Experiments find that HfO2 (film, approximate, gate dielectric) has a static permittivity of 17. Experiments find that Si3N4 (ceramic) has a static permittivity of 9.2. Experiments find that SiC (α) has a static permittivity of 10. Experiments find that Bi0.98Sr0.02Fe0.98Mn0.02O3 (R3c, film, rhombohedrally distorted perovskite, at 100 kHz, annealed at 500 C) has a static permittivity of 191. Experiment gives Ba0.5Sr0.5TiO3 (ceramic, at 1 kHz, sintered at 1420 C, 298 K) a static permittivity of 860. Experiment gives KCl (1 MHz to 10 GHz, 293 K) a static permittivity of 4.8. Experiments find that SrTiO3 (film, thin film by pulsed laser deposition on TiN/Si, highest value) has a static permittivity of 270. Experiment gives NiWO4 (at 5-500 kHz, along c, 298 K) a static permittivity of 20. Experiments find that BaTiO3 (film, at 1 kHz, polycrystalline film) has a static permittivity of 140. Experiment gives BaTiO3 (tetragonal perovskite, approximate, perpendicular to polar axis, along a, 298 K) a static permittivity of 4000. Experiments find that Al6Si2O13 (ceramic, mullite, sintered, at 0.3-10 GHz) has a static permittivity of 6.4. Experiments find that SrTiO3 (approximate value, 10 K) has a static permittivity of 18000. Experiment gives SiC (6H, 300 K) a static permittivity of 9.8. Experiments find that SrO has a static permittivity of 15. Experiments find that CaF2 (static) has a static permittivity of 6.8. Experiments find that SiO2 (amorphous, bulk value) has a static permittivity of 3.9. Experiments find that B (at radio frequencies, approximate) has a static permittivity of 12. Experiments find that TlCl (approximate, at 400 MHz) has a static permittivity of 30. Experiment gives Ba2NaNb5O15 (clamped, at 10 kHz, along a, 296 K) a static permittivity of 222. Experiments find that Mg0.95Zn0.05TiO3 (ceramic, microwave frequency, sintered at 1300 C) has a static permittivity of 17. Experiment gives Al2O3 (at 1 kHz, 298 K) a static permittivity of 8.8. Experiments find that TiO2 (P42/mnm, rutile, at 400 MHz, along c) has a static permittivity of 173. Experiment gives TiO2 (film, vacuum evaporated) a static permittivity of 100. Experiment gives NaBr (Fm-3m, NaCl structure, 75 K) a static permittivity of 5.9. Experiment gives MgO (cubic, at 9.5 GHz, 298 K) a static permittivity of 10. Experiment gives Si (at 1 MHz, typical substrate value) a static permittivity of 12. Experiments find that TiO2 (P42/mnm, rutile, at 1 MHz, in the basal plane) has a static permittivity of 90. Experiment gives BeO (ceramic, at 1 MHz, commercial substrate, 298 K) a static permittivity of 6.5. Experiments find that Ca2B6O11(H2O)5 (colemanite, at 1 kHz, 263 K) has a static permittivity of 60. Experiment gives CaTi0.34Mg0.22Nb0.44O3 (ceramic, microwave) a static permittivity of 48. Experiments find that Al2O3 (sapphire, along c) has a static permittivity of 12. Experiments find that Al2O3 (film, α, aerosol-deposited at room temperature, nanocrystalline) has a static permittivity of 9.8.